Experimental results

compound & method & Knoop hardness [kgf/mm²] \\
\hline
USi2 (25 g load) & experiment & 745 \\
Al2O3 (sapphire, approximate, measured at 0 and 90 degrees from c axis) & experiment & 2000 \\
MgAl2O4 (ceramic) & experiment & 1300 \\
MgO (Fm-3m, (100) face, NaCl type, along [100]) & experiment & 400 \\
LiYF4 & experiment & 300 \\
ZnSe & experiment & 120 \\
TiB2 (ceramic, 100 g load, 298 K) & experiment & 3370 \\
TaB2 (P6/mmm, AlB2 type, 100 g load) & experiment & 2615 \\
MgF2 (Irtran-1) & experiment & 576 \\
VC (Fm-3m, NaCl type) & experiment & 2660 \\
Al2O3 (R-3c, ceramic, α, 1000 g load, 99.5% alumina) & experiment & 1440 \\
UN (1373 K) & experiment & 120 \\